| compound | heat capacity [J/(mol K)], lab-measured |
|---|---|
| TiO2 (P42/mnm, rutile, 300 K) | 55.2 |
| Si (one value listed for both Si and polysilicon) | 19.7 |
| ZnS (β (cubic)) | 46.12 |
| Nd (α, 298 K) | 27.5 |
| SnO2 (P42/mnm, cassiterite, 293 to 340 K) | 57.6 |
| SiO2 (quartz, mean over 12 to 100 C, 285 to 373 K) | 47.4 |
| PbI2 (298 K) | 81.2 |
| Cu (hard-drawn high-conductivity copper) | 24.7 |
| SiC (hexagonal type II, 298.15 K) | 26.74 |
| FeCl3 (molysite, 298 K) | 96.67 |
| Ti (mean over 0 to 100 C, 273 to 373 K) | 24.9 |
| Mo2N (approximate value, 294 K) | 60.3 |
| SrCO3 (298 K) | 84.3 |
| Mg (mean over the range, 273 to 373 K) | 25.3 |
| B4C (298 K) | 53.5 |
| Pu (300 K) | 34.6 |
| CdO (Fm-3m, B1, 298 K) | 43.43 |
| H3BO3 (triclinic, 298 K) | 81.38 |
| Ti (polycrystal, alpha, commercially pure, 323 K) | 25.3 |
| Gd (hcp, 293 K) | 46.7 |
| KMg3AlSi3O10F2 (fluorphlogopite mica) | 360 |
| Ag (Fm-3m, fcc, 293 K) | 25.23 |
| Cr3C2 (293 K) | 93.5 |
| W (bcc, 293 K) | 24.28 |